{"formula": "Ca5Cl(PO4)3 (H5_7 type)", "source": "experimental", "unit cell": "a = 9.57 Å, c = 6.81 Å"}
{"formula": "LuCo4B (P6/mmm, CeCo4B type, 298 K)", "source": "experimental", "unit cell": "c = 6.867 Å"}
{"formula": "YCo3 (R-3m, PuNi3 type)", "source": "experimental", "unit cell": "a = 5.005 Å, c = 24.27 Å"}
{"formula": "Co2MnGe", "source": "experimental", "unit cell": "a = 5.748 Å"}
{"formula": "Ba4.23Na1.77Nb9.77Ti0.23O30 (tetragonal, above orthorhombic-tetragonal transition)", "source": "experimental", "unit cell": "a = 17.63 Å, c = 7.995 Å"}
{"formula": "Fe0.55Ni0.45 (polycrystal, fcc, phase in crystallized Fe-Ni-P-B glass, composition inferred from a)", "source": "experimental", "unit cell": "a = 3.585 Å"}
{"formula": "FeSe (P63/mmc, NiAs type)", "source": "experimental", "unit cell": "a = 3.637 Å, c = 5.958 Å"}
{"formula": "Ag3PO4 (H2_1 type)", "source": "experimental", "unit cell": "a = 6.01 Å"}
{"formula": "Be2C (Fm-3m, CaF2 type)", "source": "experimental", "unit cell": "a = 4.33 Å"}
{"formula": "LaHg3 (P63/mmc, Ni3Sn type)", "source": "experimental", "unit cell": "a = 6.822 Å"}
{"formula": "ZnO (P63mc, film, wurtzite, Al-doped, on Al2O3, deposited at 600 C, 300 K)", "source": "experimental", "unit cell": "c = 5.21 Å"}
{"formula": "Ca1.85Na0.15(SiO4)0.85(BO3)0.15 (powder, α'H)", "source": "experimental", "unit cell": "a = 6.843 Å, b = 5.455 Å, c = 9.235 Å"}
{"formula": "NaCrSe2 (R-3m, F5_1)", "source": "experimental", "unit cell": "a = 3.732 Å, c = 20.396 Å"}
{"formula": "Li (293 K)", "source": "experimental", "unit cell": "a = 3.508 Å"}
{"formula": "ErH3 (hexagonal)", "source": "experimental", "unit cell": "a = 3.621 Å, c = 6.526 Å"}
{"formula": "EuFe4As12 (Im-3, filled skutterudite)", "source": "experimental", "unit cell": "a = 8.337 Å"}